{"formula": "GaN (film, 2e+17 carriers per cm³, n-type, 13 um HVPE film on sapphire, effective value including conductive interface layer, Hall, 300 K)", "source": "experimental", "electron mobility [cm²/(V s)]": 452}
{"formula": "ZnSe (film, 3.6e+14 carriers per cm³, n-type, MOCVD-grown, 77 K)", "source": "experimental", "electron mobility [cm²/(V s)]": 6455}
{"formula": "SiC (P63mc, film, 5e+17 carriers per cm³, 4H, n-type, N-doped epilayer, Hall)", "source": "experimental", "electron mobility [cm²/(V s)]": 345}
{"formula": "SiC (4H, low doping, below 1e15 cm-3)", "source": "experimental", "electron mobility [cm²/(V s)]": 1140}
{"formula": "Si (5.1e+17 carriers per cm³, n-type, P-doped, Hall, 298 K)", "source": "experimental", "electron mobility [cm²/(V s)]": 522}
{"formula": "Cd3As2 (amorphous, film, 2.3e+18 carriers per cm³, Hall, 300 K)", "source": "experimental", "electron mobility [cm²/(V s)]": 420}
{"formula": "ZnSe (8.5e+16 carriers per cm³, n-type, Ga-doped)", "source": "experimental", "electron mobility [cm²/(V s)]": 410}
{"formula": "Si0.25Ge0.75 (2.9e+16 carriers per cm³)", "source": "experimental", "electron mobility [cm²/(V s)]": 370}